Table 4. Band gap of some solids
Material	$E_g$ (eV)
NbS₂	0
Na₄SnS₄	3.25